- GaAs (intrinsic diffusivity, for Se): activation energy of diffusion (measured) 4.16 eV
- Ag0.68Cd0.32 (for Ag): activation energy of diffusion (measured) 1.58 eV
- BeO (intrinsic, for Be): activation energy of diffusion (measured) 3.99 eV
- Mg2SiO4 (MgSiO3 buffered, for Mg, along [001], 1373 to 1723 K): activation energy of diffusion (measured) 3.64 eV
- TaH0.75 (β, below -30 C, for H): activation energy of diffusion (measured) 0.11 eV
- NaCl (diffusion from a large source, for Mn, 623 to 973 K): activation energy of diffusion (measured) 0.95 eV
- GaAs (for Cd): activation energy of diffusion (measured) 2.6 eV
- Pb (for Pb, 447 to 595.6 K): activation energy of diffusion (measured) 1.09 eV